The band gap in Fe10Ti10O35 amounts to around 2.5 eV.

OsTi is a metal ($E_g$ = 0 eV).

The band gap of FeTi is 0 eV, as it is metallic.

For CeTi2O6, $E_g$ = 2.7 eV.

TiBe2 has a band gap of 0 eV. It is a metal.

TiCo is a metal ($E_g$ = 0 eV).